Experiments find that VH1.92 (for V-H) has a bond length of 1.85 Å.

Experiments find that Sm (α, hR3, for Sm-Sm, 298 K) has a bond length of 3.587 Å.

Experiment gives ZnCO3 (R-3c, calcite type, for C-O, 298 K) a bond length of 1.28 Å.

Experiments find that Fe0.85Cu0.15NbO4 (P2/c, polycrystal, monoclinic, nominal composition, for Fe-O, 298 K) has a bond length of 1.9 Å.

Experiments find that Lu3Al5O12 (Ia-3d, garnet, dodecahedral site, shorter of two distances, for Lu-O) has a bond length of 2.276 Å.

Experiment gives Zr (P63/mmc, cph, for Zr-Zr, 298 K) a bond length of 3.18 Å.

Experiments find that XeF6 (cubic, axial F of XeF5+, in hexamers, for Xe-F) has a bond length of 1.76 Å.

Experiments find that YBa2Cu4O8 (Cmmm, Y-124, Cu1-O4 bond, single, for Cu-O) has a bond length of 1.876 Å.

Experiment gives Tl0.96Pb0.04Sr2CuO4.65 (Pmmm, orthorhombic 1201, for Sr-O) a bond length of 2.612 Å.

Experiment gives ZnF2(Pb5(CrO4)3SiO4)2 (P-1, hemihedrite, shortest Pb-O at Pb(3), to O(7) and O(15), for Pb-O) a bond length of 2.39 Å.

Experiments find that PbMo6S8 (rhombohedral, intracluster d2, shorter Mo-Mo bond in Mo6 octahedron, for Mo-Mo) has a bond length of 2.679 Å.

Experiment gives SmZrF7 (average Zr-F, six-coordinate Zr, for Zr-F) a bond length of 2.006 Å.

Experiment gives CuCl2(H2O)2 (to water oxygen, for Cu-O) a bond length of 1.925 Å.

Experiments find that Mn3Al2Si3O12 (Ia-3d, garnet, X site, longer of two sets of four, for Mn-O) has a bond length of 2.406 Å.

Experiment gives TiC0.833 (Fm-3m, NaCl-type, metal-metal nearest-neighbour distance, not the shorter C-Ti bond, for Ti-Ti) a bond length of 3.063 Å.

Experiments find that Np (Im-3m, γ, bcc, for Np-Np) has a bond length of 3.05 Å.

Experiment gives AgCl (for Ag-Cl) a bond length of 2.778 Å.

Experiment gives Fe2B (tetragonal, for Fe-Fe) a bond length of 2.41 Å.

Experiment gives PbCl2 (for Pb-Cl) a bond length of 2.98 Å.

Experiment gives Hg2I2 (tetragonal, for Hg-Hg) a bond length of 2.69 Å.

Experiments find that CoSe2 (for Co-Se) has a bond length of 2.45 Å.

Experiment gives Os(NH3)5(N2)Cl2 (mean metal-ammonia distance, for Os-N) a bond length of 2.14 Å.

Experiments find that VF5 (average to terminal F, for V-F) has a bond length of 1.69 Å.

Experiment gives V (bcc, for V-V) a bond length of 2.627 Å.

Experiments find that Ce (fcc, for Ce-Ce, 298 K) has a bond length of 3.64 Å.

Experiment gives SrSi2 (normal-pressure form, for Si-Si) a bond length of 2.39 Å.

Experiment gives (NH4)2SO4 (Pna21, ferroelectric, N(2)-H(8), low temperature, for N-H) a bond length of 1.01 Å.

Experiment gives Te2O3(SO4) (shortest of three short Te-O bonds, for Te-O) a bond length of 1.89 Å.

Experiment gives PbCuSO4(OH)2 (short equatorial bonds of elongated CuO6 octahedron, for Cu-O) a bond length of 1.96 Å.

Experiments find that MnCl2 (CdX2 type, for Mn-Cl) has a bond length of 2.593 Å.

Experiment gives FeUO4 (Pbcn, shortest U-O bonds, for U-O) a bond length of 2.05 Å.

Experiments find that (NH4)3Cr3(NCS)12(NH3)6(H2O)2 (Im-3m, N of ammonia ligand, for Cr-N) has a bond length of 2.15 Å.